Measured properties

| formula | band gap [eV], measured |
|---|---|
| InN (direct) | 0.63 |